[measured] Ce2O3: refractive index = 2.2
[measured] Si3N4 (film, at 632.8 nm, buried nitride layer formed by N implantation into Si): refractive index = 2
[measured] LiNbO3 (R3c, Nd-doped laser crystal, in the basal plane): refractive index = 2.3
[measured] HgCl2 (at 589 nm, middle principal value, 298 K): refractive index = 1.9
[measured] Cu (at 600 nm): refractive index = 0.17
[measured] Si (approximate, over main infrared transmission range): refractive index = 3.4
[measured] Mn7(AsO4)2(OH)8 (at 589 nm, greatest principal value): refractive index = 1.8
[measured] AgNO3 (at 589 nm, orthorhombic, middle principal value): refractive index = 1.7